La0.85Ba0.15Fe0.20Mn0.80O3 (perovskite, at 0.05 T) by measurement -> Curie temperature 143 K
Fe (α, crystallized from Fe80B20 glass) by measurement -> Curie temperature 1040 K
TbZn by measurement -> Curie temperature 210 K
Ce0.6Tb0.4Ru2 by measurement -> Curie temperature 12.3 K
Y1.6Ca1.4Fe3.6V0.7In0.7O12 by measurement -> Curie temperature 357 K
ErCo4B by measurement -> Curie temperature 386 K
EuB6 (approximate value) by measurement -> Curie temperature 12 K
Nd1.11Fe4B4 by measurement -> Curie temperature 14 K
Co2Ba2Fe12O22 (hexagonal ferrite (magnetoplumbite type)) by measurement -> Curie temperature 613 K
YFe2 by measurement -> Curie temperature 550 K
La0.66Ba0.34MnO3 (16O sample, oxygen-excess O3+y (cation vacancies)) by measurement -> Curie temperature 345 K
Mn1.01Fe1.99O3.999 by measurement -> Curie temperature 587 K
FeCr2S4 by measurement -> Curie temperature 180 K
NdMn6Ge6 by measurement -> Curie temperature 417 K
Gd (in 0.9 kOe field, extrapolated from steepest part of magnetization curve) by measurement -> Curie temperature 287 K
La0.65Sr0.3Ce0.05Mn0.95Cu0.05O3 (rhombohedral) by measurement -> Curie temperature 330 K
EuS (from critical-region analysis of specific heat above Tc) by measurement -> Curie temperature 16.427 K
Y2Fe17C2 by measurement -> Curie temperature 673 K
Fe0.697Hf0.303 by measurement -> Curie temperature 625 K
Nd0.7Sr0.3MnO3 by measurement -> Curie temperature 240 K
Fe0.888Zn0.112 by measurement -> Curie temperature 981.3 K
Cr0.3Pt0.7 (ordered alloy) by measurement -> Curie temperature 687 K
GdFe10V2 by measurement -> Curie temperature 616 K
EuS by measurement -> Curie temperature 16.1 K